| formula | density [g/cm³], experimental |
|---|---|
| Ag3SbS3 (R3c, pyrargyrite, given as specific gravity) | 5.85 |
| Sm2O2S | 6.87 |
| MnWO4 (monoclinic, 298 K) | 7.2 |
| La2(CO3)3(H2O)8 (Pccn, orthorhombic, X-ray density) | 2.732 |